Table 8. Band gap of some solids
Material	E_g (eV)
strontium bismuth tantalum oxide (SrBi2Ta2O9)	4.0
LaNiPO	0